Experimental results

| composition | resistivity [μΩ cm], measured |
|---|---|
| Sb (293 K) | 40.96 |